Measured properties

[measured] Au (heat of atomisation): cohesive energy = 87 kcal/mol
[measured] Zr (enthalpy of atomisation at 298 K, 298 K): cohesive energy = 146 kcal/mol
[measured] Yb (heat of sublimation): cohesive energy = 39 kcal/mol
[measured] Tl (α, heat of sublimation at 25 C, 298 K): cohesive energy = 43 kcal/mol
[measured] NaI (experimental atomization energy per formula unit): cohesive energy = 120 kcal/mol
[measured] Sr (heat of atomisation at 298 K and 1 atm, 298 K): cohesive energy = 39 kcal/mol
[measured] GaAs (F-43m, zincblende): cohesive energy = 155 kcal/mol
[measured] V (heat of atomization at 298 K, 298 K): cohesive energy = 122 kcal/mol
[measured] K (heat of sublimation): cohesive energy = 21 kcal/mol
[measured] Bi (heat of atomization at 300 K, 300 K): cohesive energy = 50 kcal/mol
[measured] Pb (sublimation to monatomic vapour, 298 K): cohesive energy = 48 kcal/mol
[measured] Te (trigonal, sublimation enthalpy to monatomic gas, 298.15 K): cohesive energy = 51 kcal/mol
[measured] Ar (solid, internal heat of sublimation, 0 K): cohesive energy = 1.9 kcal/mol
[measured] Ge (enthalpy of atomisation from the standard state at 298 K, 298 K): cohesive energy = 89 kcal/mol
[measured] CsH: cohesive energy = 82 kcal/mol
[measured] Re (heat of sublimation at 25 C, 298 K): cohesive energy = 189 kcal/mol
[measured] Fe (sublimation enthalpy at 298 K, 298 K): cohesive energy = 95 kcal/mol
[measured] BaCl2: cohesive energy = 306 kcal/mol
[measured] Th (enthalpy of vaporization at 298 K, 298 K): cohesive energy = 143 kcal/mol